Laboratory data

As measured, NbBr5 (298 K) is found to have a formation enthalpy of -133 kcal/mol.
As measured, TaCl5 (298 K) is found to have a formation enthalpy of -205 kcal/mol.
As measured, NH4SH is found to have a formation enthalpy of -40 kcal/mol.
As measured, Al2O3(H2O) (298 K) is found to have a formation enthalpy of -479 kcal/mol.